{"formula": "Ti (P63/mmc, A3 (hcp))", "source": "measured", "unit cell": "a = 2.95 Å, c = 4.688 Å"}
{"formula": "LaNi4Mn (P6/mmm, CaCu5 type)", "source": "measured", "unit cell": "a = 5.089 Å, c = 4.082 Å"}
{"formula": "PrAs (Fm-3m, NaCl type (B1))", "source": "measured", "unit cell": "a = 6 Å"}
{"formula": "Rh2ZnO4", "source": "measured", "unit cell": "a = 8.537 Å"}
{"formula": "CuAlGeSe4 (tetragonal, cell with a = 556.6 pm)", "source": "measured", "unit cell": "c = 5.389 Å"}
{"formula": "YBa2Cu3O7 (film, c-axis oriented sputtered film on MgO, oxygen content not measured)", "source": "measured", "unit cell": "c = 11.67 Å"}
{"formula": "Al45V7 (monoclinic)", "source": "measured", "unit cell": "a = 25.4 Å, b = 7.59 Å, c = 11 Å"}
{"formula": "Fe2Al4Si5O18 (Fe-cordierite, 298 K)", "source": "measured", "unit cell": "c = 9.28 Å"}
{"formula": "Cr (α, bcc)", "source": "measured", "unit cell": "a = 2.88 Å"}
{"formula": "BaNi2(VO4)2 (R-3)", "source": "measured", "unit cell": "a = 5.028 Å, c = 22.345 Å"}
{"formula": "UNi0.8Fe0.2AlH2 (P-62m, powder, ZrNiAl type, H content approximate, inferred from volume change)", "source": "measured", "unit cell": "a = 7.215 Å, c = 3.858 Å"}
{"formula": "MgSb2O6 (trirutile)", "source": "measured", "unit cell": "a = 4.63 Å, c = 9.21 Å"}
{"formula": "K3Sb (Fm-3m, cubic DO3)", "source": "measured", "unit cell": "a = 8.5 Å"}
{"formula": "FeNb0.4W0.6O4 (powder, wolframite)", "source": "measured", "unit cell": "b = 5.689 Å"}
{"formula": "MnS (Fm-3m, α, NaCl type, 864 K)", "source": "measured", "unit cell": "a = 5.276 Å"}
{"formula": "Al (99.5% purity)", "source": "measured", "unit cell": "a = 4.05 Å"}